- Cu (commercial-purity copper): density (measured) 8.95 g/cm³
- (NH4)2FeCl5(H2O): density (measured) 2 g/cm³